Reported measurements

## PdGa (P213, FeSi type (B20))
Measured results
unit cell: a = 4.88 Å

## Sn3O(OH)2Cl2 (abhurite)
Measured results
unit cell: a = 10.017 Å, c = 44.014 Å

## Mn3O4 (H1_1 type, tetragonal)
Measured results
unit cell: a = 5.76 Å, c = 9.44 Å

## Ce0.5Y0.5PdAl (P-62m, ZrNiAl type, phase 2 (larger c/a) of two coexisting isostructural phases, 300 K)
Measured results
unit cell: a = 7.192 Å, c = 4.147 Å

## LiMgN (F-43m, MgAgAs type)
Measured results
unit cell: a = 4.97 Å

## K2NaCrF6 (Fm-3m, elpasolite)
Measured results
unit cell: a = 8.266 Å

## NiMgBi (cubic fluorite-like)
Measured results
unit cell: a = 6.166 Å

## Hg2TeO3 (magnolite)
Measured results
unit cell: a = 5.958 Å, b = 10.576 Å, c = 3.749 Å

## Rb1.48Na0.45H0.07ZrSi3O9(H2O)0.53 (R3, hilairite type, doubled c, Rb-exchanged hilairite, 90 C exchange, 298 K)
Measured results
unit cell: a = 10.474 Å, c = 15.543 Å

## CoS2 (Pa-3, pyrite)
Measured results
unit cell: a = 5.536 Å

## CdInSe2 (tetragonal (β))
Measured results
unit cell: a = 12.152 Å, c = 7.14 Å

## FeTi2O5 (pseudobrookite, 298 K)
Measured results
unit cell: a = 9.798 Å, b = 10.041 Å, c = 3.741 Å

## CsCoCl3(H2O)2 (crystallographic cell, magnetic cell has doubled b, 1.3 K)
Measured results
unit cell: b = 7.1 Å

## Li3GaN2 (Ia-3, cubic)
Measured results
unit cell: a = 9.613 Å

## HfS (hexagonal)
Measured results
unit cell: a = 3.375 Å, c = 3.435 Å

## NdFeO3 (orthorhombic perovskite)
Measured results
unit cell: a = 5.441 Å, b = 5.573 Å, c = 7.753 Å

## DyCo4B (P6/mmm, CeCo4B type, 298 K)
Measured results
unit cell: c = 6.885 Å

## AgInP2Se6 (trigonal)
Measured results
unit cell: a = 6.483 Å, c = 13.33 Å

## Dy0.7Zr0.3Al3 (Pm-3m, AuCu3 type)
Measured results
unit cell: a = 4.197 Å

## Zn3In2S6 (hexagonal)
Measured results
unit cell: c = 18.9 Å

## Ca6Fe2(SO4)3(OH)12(H2O)26 (ettringite type (AFt))
Measured results
unit cell: a = 11.182 Å, c = 22.008 Å

## K2SnCl6 (Fm-3m, K2PtCl6 type)
Measured results
unit cell: a = 9.96 Å

## PbRuO3 (orthorhombic perovskite, quenched from high pressure)
Measured results
unit cell: a = 5.562 Å, b = 5.61 Å, c = 7.862 Å

## Al13Co4 (m-Al13Co4)
Measured results
unit cell: a = 15.2 Å, b = 8.1 Å, c = 12.4 Å

## Ti11.37V83.32Fe4.12Zr1.19 (Im-3m, bcc, main phase of as-cast two-phase alloy, composition by EDS)
Measured results
unit cell: a = 3.062 Å

## Na6.9Ca3.1(SO4)6(OH)1.1 (P-6, apatite)
Measured results
unit cell: a = 9.443 Å, c = 6.886 Å

## LuCrO3 (orthorhombic)
Measured results
unit cell: c = 7.475 Å

## CoAsS (cobaltite)
Measured results
unit cell: a = 5.61 Å

## CuNCS (P63mc, β, 2H)
Measured results
unit cell: a = 3.856 Å, c = 10.97 Å

## Mn3.25Ge (P63/mmc, Ni3Sn type)
Measured results
unit cell: a = 5.35 Å

## ZnKPO4 (P63, tridymite-like, hexagonal)
Measured results
unit cell: a = 18.14 Å, c = 8.504 Å

## FeBr3 (R-3, D0_5)
Measured results
unit cell: a = 6.42 Å, c = 18.4 Å